## KCl (along [111], 293 K)
Measured results
transverse speed of sound: 2.59 km/s

## Mg0.75Fe0.36Al1.90O4 (Fd-3m, spinel, displacement along [1-10], along [110])
Measured results
transverse speed of sound: 3.725 km/s

## MgFeSiO4 (Pnma, polycrystal, olivine structure, bulk density 3.732 g/cm3)
Measured results
transverse speed of sound: 4.18 km/s

## NaCl (polarised along [1-10], along [110], 293 K)
Measured results
transverse speed of sound: 2.9 km/s

## TlCl (Pm-3m, CsCl type, Hill average from single-crystal constants, 300 K)
Measured results
transverse speed of sound: 1.147 km/s

## Li (cubic, 0 K)
Measured results
transverse speed of sound: 2.706 km/s

## TeO2 (paratellurite, slow shear wave, along [110])
Measured results
transverse speed of sound: 0.616 km/s

## C (Fd-3m, diamond, type I, along [110], 300 K)
Measured results
transverse speed of sound: 12.8 km/s

## Mg2SiO4 (Fd-3m, spinel, isotropic average from elastic moduli, 298 K)
Measured results
transverse speed of sound: 5.78 km/s

## MgFeSiO4 (Pnma, polycrystal, olivine structure, bulk density 3.82 g/cm3)
Measured results
transverse speed of sound: 4.36 km/s

## TeO2 (shear wave propagating along [110], along [110])
Measured results
transverse speed of sound: 0.62 km/s

## ScAlO3 (polycrystal, bulk density 4.15 g/cm3)
Measured results
transverse speed of sound: 4.86 km/s

## Be2B (ceramic, contains BeO and BeB2 impurities, some porosity)
Measured results
transverse speed of sound: 8 km/s

## InAs (long-wavelength limit, along [100])
Measured results
transverse speed of sound: 2.67 km/s

## H2O (ice, isotropic medium value, 257 K)
Measured results
transverse speed of sound: 1.83 km/s

## Pd77.5Ag6Si16.5 (amorphous, 298 K)
Measured results
transverse speed of sound: 1.7 km/s